Values from experiment

Task: give the experimental result for Mo (Im-3m, bcc, 2477 K).
Answer: thermal conductivity 86.2 W/(m K)

Task: give the experimental result for Mn (500 K).
Answer: thermal conductivity 8 W/(m K)

Q: What thermal conductivity has been measured for BaTiO3 (500 K)?
A: 3 W/(m K).

Task: give the experimental result for Ti (99.0% pure, 298 K).
Answer: thermal conductivity 18 W/(m K)

Task: give the experimental result for SrTiO3 (300 K).
Answer: thermal conductivity 11 W/(m K)

Task: give the experimental result for Cu (polycrystal, annealed, 298 K).
Answer: thermal conductivity 389 W/(m K)

Q: What thermal conductivity has been measured for PuO2 (298 K)?
A: 6.3 W/(m K).

Task: give the experimental result for KCl (500 K).
Answer: thermal conductivity 3.8 W/(m K)

Task: give the experimental result for Au.
Answer: thermal conductivity 290.8 W/(m K)

Q: What thermal conductivity has been measured for Fe (pure, 293 K)?
A: 72.7 W/(m K).

Q: What thermal conductivity has been measured for UO2 (811 K)?
A: 3.81 W/(m K).

Task: give the experimental result for Co (hcp).
Answer: thermal conductivity 100 W/(m K)